Laboratory data

Experiments find that C (amorphous, film, ion-bombarded a-C, 72% sp3, Tauc extrapolation) has an optical gap of 0.7 eV.
Experiment gives TeO2 (film, after 36 Gy gamma irradiation, thermally evaporated, 50 nm thick, direct allowed transition, optical absorption) an optical gap of 3.45 eV.
Experiment gives Ce2S3 (film, direct, SILAR film, after 1000 Gy gamma irradiation, UV-Vis transmission) an optical gap of 1.99 eV.
Experiments find that CdS (film, as-deposited) has an optical gap of 2.38 eV.
Experiment gives ZnO (film, direct, c-axis-oriented sputtered film on fused quartz, optical transmission) an optical gap of 3.29 eV.
Experiment gives AgInSnSe4 (298 K) an optical gap of 0.94 eV.
Experiment gives BaSnO3 (La-doped, sol-gel) an optical gap of 3.95 eV.
Experiment gives AlSb (edge taken at absorption coefficient 10 cm-1, optical absorption edge, 300 K) an optical gap of 1.6 eV.
Experiment gives TiO2 (P42/mnm, rutile, labelled direct, in the basal plane) an optical gap of 3.04 eV.
Experiment gives NiO (approximate, charge-transfer gap) an optical gap of 4.0 eV.
Experiment gives In2O3 (film, undoped end member of In2O3-ZnO film series) an optical gap of 3.8 eV.
Experiment gives CdS (film, cubic, chemical bath film, annealed in H2 at 300 C, UV-visible transmission) an optical gap of 2.34 eV.
Experiment gives ZnO (film, hexagonal, direct, nanocrystalline, annealed at 450 C, optical absorption, 298 K) an optical gap of 3.37 eV.
Experiments find that Na0.776K0.024Ba0.2Nb0.72Sb0.08Ti0.2O3 (ceramic, direct-gap Tauc plot, UV-visible Tauc plot) has an optical gap of 3.25 eV.
Experiments find that YBa2Cu3O6 (approximate) has an optical gap of 2.0 eV.
Experiment gives In2Se3 (film, electrodeposited film, near stoichiometric, no XRD peaks, reflection absorption) an optical gap of 1.6 eV.
Experiment gives Na0.5Bi0.5TiO3 (ceramic, direct-gap Tauc extrapolation, UV-visible Tauc plot) an optical gap of 3.03 eV.
Experiment gives Zn0.85Li0.15O (film, direct, nominal Li content, sol-gel film on glass, Tauc plot) an optical gap of 3.22 eV.
Experiments find that BaTiO3 (amorphous, film, direct allowed, as deposited, 200 nm thick, predominantly amorphous, transmittance Tauc plot) has an optical gap of 3.87 eV.
Experiments find that Ti4O7 (low-temperature phase, absorption onset near 5 um, optical absorption onset) has an optical gap of 0.25 eV.
Experiments find that Mg0.06Zn0.94O (film, wurtzite, direct, MOCVD film on sapphire, transmittance) has an optical gap of 3.51 eV.
Experiments find that YMnO3 (hexagonal, absorption edge, 298 K) has an optical gap of 1.28 eV.
Experiments find that LaCuOS (tetragonal, direct) has an optical gap of 3.14 eV.
Experiments find that PdSe2 (10.5 nm thick nanosheet) has an optical gap of 0.34 eV.
Experiments find that KNb3O8 (powder, solid-state synthesis, photocatalyst powder) has an optical gap of 3.06 eV.
Experiments find that P (powder, red, Kubelka-Munk analysis, UV-vis diffuse reflectance, 298 K) has an optical gap of 1.54 eV.
Experiment gives GaS (cubic) an optical gap of 4.0 eV.
Experiment gives Bi2MoO6 (powder, direct, microspheres of primary nanoparticles, diffuse reflectance Tauc plot) an optical gap of 2.72 eV.
Experiments find that C (amorphous, film, tetrahedral amorphous carbon, approximate, up to 0.2 at.% N) has an optical gap of 2.0 eV.
Experiment gives WO3 (film, monoclinic, nanorod array film on FTO, approximate value, UV-vis absorption) an optical gap of 2.75 eV.
Experiment gives SiC (P63mc, 6H, indirect, 298 K) an optical gap of 2.86 eV.
Experiment gives Si (amorphous, film, approximate; r.f. sputtered in 20 mTorr Ar at about 300 C, no fluorine added, unhydrogenated, Tauc plot) an optical gap of 1.4 eV.